- NiCl2 (R-3m, 298 K): formation enthalpy (lab-measured) -305.3 kJ/mol
- (NH4)2SO3(H2O) (monoclinic, 298 K): formation enthalpy (lab-measured) -1185 kJ/mol
- Al2O3: formation enthalpy (lab-measured) -1663 kJ/mol
- WO2.72: formation enthalpy (lab-measured) -754 kJ/mol